Reported measurements

[experimental] ErFeAl (P63/mmc, MgZn2 type): Curie temperature = 56 K
[experimental] Na5Fe3F14 (chiolite): Curie temperature = 90 K
[experimental] MnFe2O4 (spinel): Curie temperature = 568 K
[experimental] Fe0.512Ni0.488 (50 mass% Ni, {100}<100> textured): Curie temperature = 773 K
[experimental] CrBr3 (R-3, BiI3 type): Curie temperature = 33 K
[experimental] Co2NbGa: Curie temperature = 372 K
[experimental] MnSi (P213, film, B20, helimagnetic to paramagnetic transition, film under in-plane tensile strain): Curie temperature = 41 K
[experimental] Fe0.923Si0.077: Curie temperature = 1010 K